{"formula": "Ge (recommended values, 1200 K)", "source": "measured", "linear thermal expansion coefficient [10⁻⁶/K]": 8}
{"formula": "HfB2 (P6/mmm, AlB2 type)", "source": "measured", "linear thermal expansion coefficient [10⁻⁶/K]": 6.3}
{"formula": "Sr (Fm-3m, fcc, 298 K)", "source": "measured", "linear thermal expansion coefficient [10⁻⁶/K]": 21}
{"formula": "BP (400 K)", "source": "measured", "linear thermal expansion coefficient [10⁻⁶/K]": 4}
{"formula": "Al2O3 (ceramic, 99.6% Al2O3 substrate, 298 to 1073 K)", "source": "measured", "linear thermal expansion coefficient [10⁻⁶/K]": 8}
{"formula": "Zn", "source": "measured", "linear thermal expansion coefficient [10⁻⁶/K]": 29.75}
{"formula": "MgF2 (polycrystal, Irtran 1, 298 to 573 K)", "source": "measured", "linear thermal expansion coefficient [10⁻⁶/K]": 11}
{"formula": "Cu (103 K)", "source": "measured", "linear thermal expansion coefficient [10⁻⁶/K]": 10.4}